Reported measurements

Experiment gives AgCrO2 a band gap of 1.7 eV.
Experiments find that GaSb (F-43m, zinc blende, conduction band minimum at Gamma, 300 K) has a band gap of 0.7 eV.
Experiment gives GaN (P63mc, wurtzite) a band gap of 3.5 eV.
Experiments find that AgFeSe2 has a band gap of 0.3 eV.
Experiments find that PbS (fcc, 0 K) has a band gap of 0.3 eV.
Experiment gives HgS (α (cinnabar), direct, 300 K) a band gap of 2.1 eV.
Experiment gives In0.7Ga0.3As0.64P0.36 (direct, 300 K) a band gap of 0.9 eV.
Experiments find that NaF (approximate value) has a band gap of 11.5 eV.
Experiment gives ZnTe (286 K) a band gap of 2.1 eV.
Experiment gives ZnSnAs2 a band gap of 0.7 eV.
Experiments find that ZnO (film, direct, lowest critical point energy E0A, epitaxial film, spectroscopic ellipsometry) has a band gap of 3.4 eV.
Experiments find that Cu2S (approximate, degenerate p-type) has a band gap of 1.2 eV.
Experiment gives PbSe (298 K) a band gap of 0.3 eV.
Experiment gives CdS (cubic) a band gap of 2.5 eV.
Experiment gives Cu2S a band gap of 1.1 eV.
Experiment gives WO3 (monoclinic) a band gap of 2.8 eV.
Experiments find that GaAs (30 K) has a band gap of 1.5 eV.
Experiments find that SiC (298 K) has a band gap of 3.0 eV.
Experiments find that ZnSe0.9Te0.1 (polycrystal, approximate value, diffuse reflection and transmission) has a band gap of 2.4 eV.
Experiment gives CdTe (F-43m, zincblende, direct, approximate value) a band gap of 1.4 eV.
Experiments find that CdSe (P63mc, wurtzite, direct, 300 K) has a band gap of 1.8 eV.
Experiments find that Fe2O3 (R-3c, hematite (α), approximate value) has a band gap of 2.2 eV.
Experiment gives GaP (ultrathin 2D crystal, from PL peak at 547 nm, photoluminescence) a band gap of 2.3 eV.
Experiments find that C (indirect, 0 K) has a band gap of 5.5 eV.
Experiment gives SrO (indirect, approximate) a band gap of 5.7 eV.
Experiments find that C (diamond, approximate value) has a band gap of 5.6 eV.
Experiments find that CdTe (direct, 298 K) has a band gap of 1.6 eV.
Experiments find that HfO2 (film, polycrystalline ALD film) has a band gap of 5.8 eV.
Experiments find that U3Ni3Sb4 (I-43d, polycrystal, Y3Au3Sb4 type, thermal gap from exp(Eg/2kT) above about 230 K, resistivity and Hall effect) has a band gap of 0.3 eV.
Experiment gives BaTiO3 (perovskite) a band gap of 3.2 eV.
Experiments find that RbInSnSe4 (monoclinic) has a band gap of 2.2 eV.
Experiment gives Ca3Si4 (film, indirect; film composition close to Ca3Si4) a band gap of 0.6 eV.